By experiment, one obtains for (NH4)3PO4(H2O)3 (average, for P-O) a bond length of 1.5 Å. Measurements on Se (P3121, trigonal (metallic, gray), average within chain, for Se-Se, 293 K) yield a bond length of 2.4 Å. By experiment, one obtains for In(OH)F2 (C2, shorter of two In-F distances, for In-F) a bond length of 2.1 Å. Measurements on Nb6F15 (Im-3m, within Nb6 cluster, for Nb-Nb) yield a bond length of 2.8 Å. By experiment, one obtains for H3PO4 (the one short P-O bond, for P-O) a bond length of 1.5 Å. Measurements on Cu2Pb5(SO4)3(CO3)(OH)6 (Pmn21, caledonite, shortest Cu-OH distance, for Cu-O) yield a bond length of 1.9 Å. Measurements on KHg(NCO)3 (Pnma, for Hg-N) yield a bond length of 2.1 Å. Measurements on HfTe5 (Cmcm, Te(I) site, for Hf-Te) yield a bond length of 3 Å. Measurements on Be (hcp, for Be-Be) yield a bond length of 2.2 Å. By experiment, one obtains for LiSi (I41/a, for Si-Si) a bond length of 2.4 Å. Measurements on CaNa3Mg3AlF14 (mean, 8-coordinate Ca, for Ca-F) yield a bond length of 2.4 Å. By experiment, one obtains for (NH4)5Mo2Cl9(H2O) (metal-metal bond in binuclear ion, for Mo-Mo) a bond length of 2.1 Å. Measurements on Co9S8 (cF68, Co(2) to Co(2), for Co-Co) yield a bond length of 2.5 Å. By experiment, one obtains for BeS (F-43m, sphalerite (B3), for Be-S) a bond length of 2.1 Å. Measurements on SmPd2Si2 (I4/mmm, ThCr2Si2 type, for Sm-Si) yield a bond length of 3.2 Å. By experiment, one obtains for MgAl2O4 (Fd-3m, spinel, tetrahedral site, for Mg-O, 1933 K) a bond length of 1.9 Å.